Laboratory data

Task: give the experimental result for CdTiO3.
Answer: bulk modulus 214 GPa

Q: What bulk modulus has been measured for Ca0.07Ba0.23Co3.95Ni0.05Sb12 (Im-3, polycrystal, skutterudite, 96% dense, 298 K)?
A: 80 GPa.

Task: give the experimental result for Mg1.90Fe0.10SiO4 (Fd-3m, ringwoodite, adiabatic, hydrous with 0.79 wt% H2O).
Answer: bulk modulus 176 GPa

Task: give the experimental result for KTaO3.
Answer: bulk modulus 230 GPa

Q: What bulk modulus has been measured for Rb (4 K)?
A: 2.92 GPa.

Q: What bulk modulus has been measured for Hg2I2 (tetragonal, adiabatic, Hill average from single-crystal constants, 298 K)?
A: 19.79 GPa.

Task: give the experimental result for Ir.
Answer: bulk modulus 357 GPa

Task: give the experimental result for O (solid).
Answer: bulk modulus 2.2 GPa

Q: What bulk modulus has been measured for Cu (Hill average from measured single-crystal constants, 298 K)?
A: 137 GPa.

Q: What bulk modulus has been measured for Pd77.5Cu6Si16.5 (amorphous, metallic glass, derived from measured elastic constants, 298 K)?
A: 165 GPa.

Task: give the experimental result for CoP3 (Im-3, skutterudite).
Answer: bulk modulus 152 GPa

Q: What bulk modulus has been measured for Al2O3 (ceramic, commercial AD-99 alumina, specific gravity 3.83, not fully dense)?
A: 200 GPa.

Q: What bulk modulus has been measured for Al2O3 (R-3c, ceramic, α (corundum), 99.5% alumina, 3.87 g/cm3)?
A: 228 GPa.

Q: What bulk modulus has been measured for AlN?
A: 201 GPa.

Q: What bulk modulus has been measured for Pt60Ni15P25 (amorphous, metallic glass, derived from measured elastic constants, 298 K)?
A: 202 GPa.

Task: give the experimental result for U (Cmcm, α).
Answer: bulk modulus 115 GPa

Q: What bulk modulus has been measured for MgO (adiabatic)?
A: 162.3 GPa.

Q: What bulk modulus has been measured for SmS (semiconducting phase)?
A: 47.5 GPa.

Task: give the experimental result for KI.
Answer: bulk modulus 11.9 GPa

Q: What bulk modulus has been measured for La (hexagonal)?
A: 28 GPa.

Task: give the experimental result for ZnO (P63mc, wurtzite, adiabatic, Hill average, 298 K).
Answer: bulk modulus 142.56 GPa

Q: What bulk modulus has been measured for Ca3Cr2(SiO4)3 (Ia-3d, uvarovite)?
A: 165.2 GPa.

Q: What bulk modulus has been measured for Na (195 K)?
A: 6.8 GPa.

Task: give the experimental result for MnTiO3 (Pnma, perovskite (GdFeO3 type), MnTiO3 III, 298 K).
Answer: bulk modulus 227 GPa